{"formula": "Zn", "source": "measured", "melting point [°C]": 417}
{"formula": "Cu0.581Ni0.419 (nominal Cu-40 wt% Ni)", "source": "measured", "melting point [°C]": 1220}